Experimental results

Ca(UO2)2(AsO4)2(H2O)10 (I4/mmm, at 589 nm, uranospinite, anomalously biaxial, middle principal value) by measurement -> refractive index 1.6
KI (at 1064 nm) by measurement -> refractive index 1.6
PbMoO4 (at 404.66 nm, along c, 292.65 K) by measurement -> refractive index 2.4
AlSb (F-43m, at 750 nm, zincblende, near band-gap wavelength) by measurement -> refractive index 3.7
SrSO4 (at 589 nm, celestine, middle principal value) by measurement -> refractive index 1.6
Al6(PO4)5(OH)3(H2O)23 (at 589 nm, vashegyite, least principal value) by measurement -> refractive index 1.5
Ca(UO2)2Si6O15(H2O)5 (P2/c, at 589 nm, haiweeite, Bad Gastein specimen, middle principal value) by measurement -> refractive index 1.6
Fe3(PO4)2(H2O)8 (at 589 nm, least principal value) by measurement -> refractive index 1.6
ZnS (powder, mean index of pigment) by measurement -> refractive index 2.4
LuAlO3 (Ce-doped scintillator) by measurement -> refractive index 1.9
BP (film, approximate, infrared) by measurement -> refractive index 3
LiTaO3 (at 1000 nm, along c) by measurement -> refractive index 2.1
LiAlSi2O6 (at 589 nm, spodumene, greatest principal value) by measurement -> refractive index 1.7
LiNbO3 (at 435.8 nm, doped with 5 mol% MgO, Li/Nb = 0.97, in the basal plane) by measurement -> refractive index 2.4
Mg3B7O13Cl (at 589 nm, boracite, least principal value) by measurement -> refractive index 1.7
C (Fd-3m, at 671 nm, diamond) by measurement -> refractive index 2.4
Ba2NaNb5O15 (at 633 nm, along c) by measurement -> refractive index 2.2
AgI (at 589 nm, in the basal plane, 298 K) by measurement -> refractive index 2.2
Lu1.8Y0.2SiO5 (at 420 nm, Ce-doped) by measurement -> refractive index 1.8
NaB3O5 (at 589 nm, middle principal value) by measurement -> refractive index 1.5
InP (at 1030 nm) by measurement -> refractive index 3.3
LiNbO3 (at 532 nm, trigonal, along c) by measurement -> refractive index 2.2
GaSb (7.5e+16 carriers per cm³, at 2500 nm, p-type, 298 K) by measurement -> refractive index 3.7
LiGeBO4 (at 589 nm, greatest principal value) by measurement -> refractive index 1.7